Values from experiment

formula, source, optical gap [eV]
"NiS2 (pyrite, infrared absorption edge, ambient conditions, 298 K)", measured, 0.4
CuInTe2, measured, 0.9
"Pb(Mg0.3333Nb0.6667)0.76Ti0.24O3 (rhombohedral, position of reflectance trough matching the transmission edge, reflectance and transmission spectra, 303 K)", measured, 3.1
"Zn0.95Fe0.05O (5% Fe-doped ZnO, sol-gel)", measured, 3.1
"As2Se3 (amorphous, approximate absorption edge, optical absorption)", measured, 1.6
"WO3 (powder, monoclinic, UV-Vis Tauc plot)", measured, 2.5
"CsLa2Ti2NbO10 (P4/mmm, powder, Dion-Jacobson layered perovskite, direct-gap Tauc plot, slightly oxygen-deficient, UV-vis reflectance Tauc plot)", measured, 3.9
"NaNbO3 (powder, indirect, UV-visible absorption)", measured, 3.4
NaTaO3 (optical absorption), measured, 3.8
"GaAs (amorphous, amorphized by As ion implantation, Tauc plot)", measured, 0.8
"CdTe (film, cubic, electrodeposited at 70 C, annealed at 150 C, UV-Vis Tauc plot)", measured, 1.5
"K0.95Na0.05Ta0.60Nb0.40O3 (direct allowed extrapolation, optical absorption, 298 K)", measured, 3.2